Laboratory data

According to lab measurements, Ga0.515In0.485P (film, direct, MOVPE grown, 300 K) has a band gap of 1.9 eV.
According to lab measurements, Fe2O3 (α, approximate value) has a band gap of 2.1 eV.
According to lab measurements, Ga0.52In0.48P (film, direct, lattice matched to GaAs, photoluminescence) has a band gap of 1.87 eV.
In the laboratory, GaS shows a band gap of 2.5 eV.
According to lab measurements, GaSb (F-43m, zincblende, direct, 300 K) has a band gap of 0.7 eV.
According to lab measurements, Pb0.90Eu0.10Se0.096Te0.904 (film, at low temperatures) has a band gap of 0.5 eV.
In the laboratory, CdS (film, electrodeposited) shows a band gap of 2.42 eV.
According to lab measurements, Mg2Ge has a band gap of 0.61 eV.